[experimental] MoB2: density = 8 g/cm³
[experimental] Sb2O3 (senarmontite, cubic, 299 K): density = 5.5837 g/cm³
[experimental] SiO2 (coesite): density = 2.89 g/cm³
[experimental] ScH2 (Fm-3m, CaF2 type, 298 K): density = 2.851 g/cm³
[experimental] BaF2 (undoped): density = 4.89 g/cm³
[experimental] P (cubic (complex), 293 K): density = 1.82 g/cm³
[experimental] Na2Si2O5 (low-temperature form): density = 2.57 g/cm³
[experimental] LiH (7Li isotope, 298 K): density = 0.7814 g/cm³
[experimental] Fe2SiO4 (fayalite, given as specific gravity): density = 4.392 g/cm³
[experimental] Mg2SiO4 (forsterite (olivine), 298 K): density = 3.221 g/cm³
[experimental] Co(NO3)2(H2O)6 (C2/c): density = 1.87 g/cm³
[experimental] K2Zn(CN)4: density = 1.673 g/cm³